ZrO2 (298 K) | measured | formation enthalpy -1094 kJ/mol
Cr2O3 | measured | formation enthalpy -1120 kJ/mol